| formula | density [g/cm³], measured |
|---|---|
| ThS | 9.56 |
| MgCO3 (R-3c, magnesite) | 3.1 |
| PbAgAsS3 (P21/c, marrite, calculated from X-ray cell) | 5.822 |
| W (wire) | 19.4 |
| Li5GeN3 (cubic) | 2.95 |
| Ti2GaN (P63/mmc, theoretical density from lattice parameters) | 5.75 |
| Cu3P (Cu3As type, 298 K) | 7.15 |
| Bi (trigonal) | 9.7 |
| Lu3Al5O12 (Ia-3d, garnet) | 6.69 |
| As (given as specific gravity) | 5.73 |
| B | 2.48 |
| PbMoO4 (I41/a, scheelite, 298 K) | 6.816 |